Reported measurements

compound, source, isomer shift [mm/s]
"Mg2.2Fe2.3Mn0.1Si2.9Al2.4(OH)7.9O10 (chlorite, relative to Fe; Fe3+, for Fe, 298 K)", experimental, 0.23
"NbSn2 (relative to BaSnO3 source, for Sn)", experimental, 2.26
"ZnS (F-43m, sphalerite, 1-5% Fe impurity, single peak, relative to metallic iron, for Fe, 300 K)", experimental, 0.66
"SbSeI (relative to BaSnO3 source, for Sb, 4.2 K)", experimental, -14.9